Values from experiment

Measurements on CsI (293 K) yield a thermal conductivity of 1.3 W/(m K).
By experiment, one obtains for Al2O3 (ceramic, 99.5 wt% commercial sintered alumina, specific density 3.89, 673 K) a thermal conductivity of 12.1 W/(m K).
Measurements on Be (298 K) yield a thermal conductivity of 222 W/(m K).
By experiment, one obtains for Pb (20 K) a thermal conductivity of 56 W/(m K).
Measurements on W (2000 K) yield a thermal conductivity of 98 W/(m K).
By experiment, one obtains for Al (293 K) a thermal conductivity of 221 W/(m K).
By experiment, one obtains for SiO2 (amorphous, fused silica, 400 K) a thermal conductivity of 1.5 W/(m K).
By experiment, one obtains for BaAg2SnSe4 (lattice part, 298 K) a thermal conductivity of 0.5 W/(m K).
By experiment, one obtains for Ta (77 K) a thermal conductivity of 60 W/(m K).
Measurements on Cd (194 K) yield a thermal conductivity of 99 W/(m K).
Measurements on C (diamond, Type IIa, nitrogen-free, 293 K) yield a thermal conductivity of 2600 W/(m K).
Measurements on ThS (95.59% dense, 348 K) yield a thermal conductivity of 44.8 W/(m K).
By experiment, one obtains for Y3Al5O12 (garnet, about 1% Nd-doped, 373 K) a thermal conductivity of 10.5 W/(m K).
By experiment, one obtains for Zr (473 K) a thermal conductivity of 21 W/(m K).
By experiment, one obtains for SiC (6H, 300 K) a thermal conductivity of 387 W/(m K).
Measurements on Mg yield a thermal conductivity of 163 W/(m K).
Measurements on SiC (298 K) yield a thermal conductivity of 125 W/(m K).
Measurements on LiSrGaF6 (Cr-doped laser crystal, along c, 298 K) yield a thermal conductivity of 3.6 W/(m K).
By experiment, one obtains for PbTe (Fm-3m, rock salt, doped, approximate, total, 298 K) a thermal conductivity of 2 W/(m K).
Measurements on LiF (cubic, 500 K) yield a thermal conductivity of 7.5 W/(m K).
Measurements on SiO2 (amorphous, vitreous, 373 K) yield a thermal conductivity of 1.423 W/(m K).
By experiment, one obtains for Pt (293 K) a thermal conductivity of 70.8 W/(m K).
By experiment, one obtains for Pr0.9Ca0.1CoO3 (358 K) a thermal conductivity of 1.9 W/(m K).
Measurements on Al (Fm-3m, fcc, 293 K) yield a thermal conductivity of 217.71 W/(m K).
Measurements on SiO2 (quartz, normal conditions, along a) yield a thermal conductivity of 5.96 W/(m K).
Measurements on BiCuSeO yield a thermal conductivity of 0.99 W/(m K).
By experiment, one obtains for Al2O3 (ceramic, hot pressed, essentially pure tool ceramic, 373 K) a thermal conductivity of 29 W/(m K).
Measurements on Tl0.75Co4Sb11.25Sn0.75 (filled skutterudite, lattice part, 298 K) yield a thermal conductivity of 2.1 W/(m K).
Measurements on CeB6 (Pm-3m, CaB6 type) yield a thermal conductivity of 33.9 W/(m K).
By experiment, one obtains for NH4H2PO4 (in the basal plane, 298 K) a thermal conductivity of 1.2558 W/(m K).
Measurements on Al6Si2O13 (ceramic, mullite, typical value) yield a thermal conductivity of 5 W/(m K).
Measurements on SiC (ceramic, α, sintered, 1273 K) yield a thermal conductivity of 67 W/(m K).